Experiment gives NpO2 (Fm-3m, CaF2 type) a unit cell of a = 5.425 Å. Experiment gives CoAs2 (Co-safflorite, deformed marcasite, 299 K) a unit cell of a = 5.049 Å, b = 5.872 Å, c = 3.127 Å. Experiment gives ThC1.99 (monoclinic, along a) a unit cell of a = 6.691 Å. Experiment gives Co (Fm-3m, α, fcc, phase stable above 422 C) a unit cell of a = 3.545 Å. Experiments find that Mn(OH)1.5Cl0.5 (α, CdI2 type) has a unit cell of a = 3.37 Å, c = 5.55 Å. Experiment gives Mn3O4 (powder, tetragonal, solvothermal synthesis at 220 C) a unit cell of a = 5.771 Å, c = 9.45 Å. Experiments find that MnSi (P213, cubic B20) has a unit cell of a = 4.6 Å. Experiments find that SrS2O6(H2O)4 has a unit cell of c = 19.28 Å. Experiment gives Zr0.5Ti0.5Fe1.9Al0.1 (Fd-3m, C15 Laves) a unit cell of a = 7.052 Å. Experiment gives Na2HPO4(H2O)12 (monoclinic) a unit cell of a = 15.71 Å, b = 9.02 Å, c = 12.77 Å. Experiments find that Ag2S (argentite, cubic, high-temperature form, 179-586 C) has a unit cell of a = 4.89 Å. Experiment gives In0.25Sb0.75 (Pm-3m, simple cubic, metastable phase) a unit cell of a = 3.06 Å. Experiment gives NbC0.884 (fcc, 973 K) a unit cell of a = 4.489 Å. Experiment gives In (I4/mmm, A6, face-centred tetragonal cell, 4 atoms) a unit cell of a = 4.58 Å, c = 4.93 Å. Experiment gives Ca10(PO4)6F2 (P63/m, apatite) a unit cell of c = 6.889 Å. Experiment gives Al (polycrystal, cold-drawn wire, along wire axis, 298 K) a unit cell of a = 4.049 Å. Experiment gives Ni50Mn25Ga24Fe1 (Fm-3m, L21 austenite, as-prepared microwire, 298 K) a unit cell of a = 5.829 Å. Experiments find that CuGaO2 (R-3m, delafossite) has a unit cell of a = 2.98 Å, c = 17.1 Å. Experiment gives Si (99.84% purity) a unit cell of a = 5.431 Å. Experiment gives K2(UO2)2(Si2O5)3(H2O)4 (weeksite) a unit cell of a = 7.106 Å, b = 17.9 Å, c = 7.087 Å. Experiments find that Zr(Cr0.15Fe0.85)2 (Fd-3m, powder, C15, in oxidized Zr(Cr0.15Fe0.85)2 powder, 298 K) has a unit cell of a = 7.066 Å. Experiments find that Rb (Im-3m, bcc, 197 K) has a unit cell of a = 5.62 Å. Experiments find that Ca3N2 (hexagonal) has a unit cell of a = 3.55 Å, c = 4.11 Å. Experiments find that BaHgSnS4 (orthorhombic) has a unit cell of a = 10.804 Å, b = 10.84 Å, c = 6.613 Å. Experiment gives Cs2NaVO4 a unit cell of a = 8.399 Å, b = 6.247 Å, c = 6.148 Å. Experiment gives Ba12Ir6Co6O36.24 (R-3m, 12R) a unit cell of a = 5.721 Å, c = 28.407 Å. Experiment gives Ga2S3 (α, monoclinic) a unit cell of a = 12.637 Å, b = 6.41 Å, c = 7.03 Å. Experiment gives Bi2Sr2CaCu2O8.160 (film, optimally doped; oxygen content set as 0.160) a unit cell of c = 30.85 Å. Experiments find that Na(ClO3)0.84(BrO3)0.16 (303 K) has a unit cell of a = 6.603 Å. Experiments find that NdCoO3 (perovskite type) has a unit cell of a = 3.777 Å. Experiments find that Zr3P (P42/n, powder, Ti3P type) has a unit cell of a = 10.799 Å, c = 5.355 Å. Experiment gives PrNi2 (Fd-3m, C15) a unit cell of a = 7.287 Å.